In the laboratory, La (β, 293 K) shows a density of 6.186 g/cm³.
In the laboratory, La (Fm-3m, β, fcc, high-temperature phase, actual measurement temperature unclear) shows a density of 6.19 g/cm³.